Values from experiment

According to lab measurements, Fe (derived from difference between saturation and remanence, along [100]) has a saturation magnetostriction of 25.5 10⁻⁶.